Values from experiment

Pb3Cl2(SeO3)2 (wangkuirenite, monoclinic) was studied experimentally, and its monoclinic angle β equals 94.287 °. Cs2Hg3I8 was studied experimentally, and its monoclinic angle β equals 108 °. CaHPO4(H2O)2 (powder, brushite) was studied experimentally, and its monoclinic angle β equals 116.43 °. As measured, FeSbS (gudmundite) is found to have a monoclinic angle β of 67.87 °. LiGd(PO3)4 (powder, monoclinic, I2/a setting, 300 K) was studied experimentally, and its monoclinic angle β equals 90.082 °. As measured, TbCl3(H2O)6 (monoclinic) is found to have a monoclinic angle β of 93.63 °. Ba6Yb2Al4O15 (monoclinic) was studied experimentally, and its monoclinic angle β equals 91.4 °. As measured, Ge3SnSe6Te (α, monoclinic) is found to have a monoclinic angle β of 91.47 °.